Measurements on NaCaAlF6(H2O) (pachnolite) yield a density of 2.983 g/cm³.

By experiment, one obtains for KFeS2 (pore-free reference density) a density of 2.663 g/cm³.

By experiment, one obtains for SrCO3 (Pnma, strontianite, aragonite type, X-ray density) a density of 3.81 g/cm³.

By experiment, one obtains for Ce (298 K) a density of 6.747 g/cm³.

By experiment, one obtains for CuS (298 K) a density of 4.64 g/cm³.

By experiment, one obtains for Ir (printed as specific gravity) a density of 22.4 g/cm³.

Measurements on SiO2 (amorphous, film, grown by wet oxidation) yield a density of 2.18 g/cm³.

Measurements on Ag8SiTe6 (directly measured density, 298 K) yield a density of 7.23 g/cm³.

Measurements on Ba3Mn2Fe24O41 (Z-type hexaferrite) yield a density of 5.29 g/cm³.

By experiment, one obtains for Ca5(PO4)3F (P63/m, fluorapatite, Czochralski-grown, about 5% CaF2 deficient) a density of 3.189 g/cm³.

By experiment, one obtains for KBr0.75(CN)0.25 (orientationally disordered crystal) a density of 2.5 g/cm³.

By experiment, one obtains for MnFe2(PO4)2(OH)2(H2O)8 (laueite) a density of 2.49 g/cm³.

Measurements on BeO (ceramic, porosity 0 to 5%) yield a density of 3.03 g/cm³.

Measurements on Se (hexagonal, P3121 or P3221, 299 K) yield a density of 4.8088 g/cm³.

Measurements on CaS (oldhamite, 298 K) yield a density of 2.58 g/cm³.

By experiment, one obtains for NH2OH(HCl) (solid) a density of 1.7 g/cm³.